In the laboratory, AgGaSiSe4 (orthorhombic, congruent) shows a melting point of 759 °C.
In the laboratory, Fe2P shows a melting point of 1360 °C.
According to lab measurements, FeO (Fm-3m, wuestite) has a melting point of 1370 °C.
In the laboratory, Np (γ, bcc) shows a melting point of 639 °C.
According to lab measurements, SnCl2 (orthorhombic) has a melting point of 247 °C.
According to lab measurements, MgCl2 (CdCl2 type) has a melting point of 715 °C.
According to lab measurements, SbH3 has a melting point of -89 °C.
In the laboratory, SbF5 shows a melting point of 6 °C.